Researchers measured Cu2O and found that its formation enthalpy is -41 kcal/mol.
When UOCl2 (298 K) is measured, the formation enthalpy is -260 kcal/mol.
When CuSO4 is measured, the formation enthalpy is -178.7 kcal/mol.
When Ni5Si2 (298 K) is measured, the formation enthalpy is -72 kcal/mol.